Laboratory data

| compound | linear thermal expansion coefficient [10⁻⁶/K], experimental |
|---|---|
| UO2 (1200 K) | 11.31 |
| ZnGeP2 (I-42d, chalcopyrite, along c) | 5 |
| Mg2Al4Si5O18 (cordierite, approximate value, 298 to 1273 K) | 2 |
| C (Fd-3m, diamond, CVD, 298 K) | 1 |
| Al2O3 (ceramic, at least 99% alumina) | 6.5 |
| La0.7Sr0.3MnO3 | 12 |
| Sb (polycrystal, recommended, averaged from single-crystal data, 100 K) | 9.1 |
| Pt0.8Ir0.2 | 8.9 |
| Nb (100 K) | 5 |
| SiC (ceramic, pressureless sintered, 98.5% SiC, 293 to 773 K) | 4 |
| W (Im-3m, bcc, 273 to 373 K) | 4.5 |
| MgO (ceramic, periclase, mean up to 500 C) | 12.8 |
| Sr8Ga16Ge30 (Pm-3n, type-I clathrate, 300 to 1000 K) | 14.1 |
| AlN (ceramic, commercial sintered ceramic, likely with Y2O3 sintering aid) | 5.7 |
| C (P63/mmc, graphite, along c, 300 K) | 29 |
| In3Yb (600 K) | 32.5 |
| MgO (ceramic, 673 to 1073 K) | 14.5 |
| USi (293 to 1173 K) | 16.5 |
| ZnSe (CVD) | 7.2 |
| Al (commercially pure, approximate, 293 to 373 K) | 23.4 |
| Fe (listed at 100 °C, possibly mean from 0 °C, 373 K) | 12 |
| Si3N4 (ceramic, sintered) | 3.3 |
| MgZr4(PO4)6 (NZP type, along c, 298 to 773 K) | 0.59 |
| Bi0.84Sb0.16 (well-annealed alloy, 10 wt% Sb, provisional, 293 K) | 11.7 |